composition & method & melting point [°C] \\
\hline
Re (approximate, rounded value) & experiment & 3200 \\
K10Zn4Ge4S17 (cubic, congruent) & experiment & 656 \\
XeO2F2 (orthorhombic) & experiment & 30.8 \\
HfC (approximate) & experiment & 3887 \\
Ta (monofilament) & experiment & 3000 \\
Li3Be2F7 (incongruent) & experiment & 445 \\
CoSi (cubic) & experiment & 1460 \\
LiCl (Fm-3m, NaCl type) & experiment & 606 \\
Pb (commercial purity, chemical lead) & experiment & 327 \\
BaMg9 & experiment & 707 \\
Pt0.892Rh0.108 & experiment & 1810 \\
La(NO3)3(H2O)6 (α, congruent melting of hydrate) & experiment & 65.4 \\